compound & method & elastic constant C12 [GPa] \\
\hline
Gd & experiment & 25.6 \\
Cu0.682Al0.281Ni0.037 (bcc austenite β, 298 K) & experiment & 126.84 \\
Lu (P63/mmc, hcp, 198 K) & experiment & 32 \\
MgO (cubic, 298 K) & experiment & 95.1 \\
Tl2Cd2(SO4)3 & experiment & 30.6 \\
H2O (hexagonal ice, 257 K) & experiment & 7.1 \\
Al2O3 (R-3c, corundum, 600 K) & experiment & 163.1 \\
BaO (Fm-3m, rock salt, 298 K) & experiment & 50.03 \\
KY(WO4)2 (dielectric axes frame, X=Nm, Y=Ng, Z=Np) & experiment & 51 \\
Al2O3 (1800 K) & experiment & 158 \\
Ni & experiment & 149.4 \\
SnF2 (monoclinic, Cartesian axes 1 along a, 2 along b, 293 K) & experiment & 9.32 \\
RbCl (Fm-3m, rock salt) & experiment & 6.1 \\
Be (P63/mmc, hcp α, 99.1% pure, 373 K) & experiment & 18.5 \\
Ir (Fm-3m, fcc, 298 K) & experiment & 260 \\
Pr (hexagonal, 298 K) & experiment & 23 \\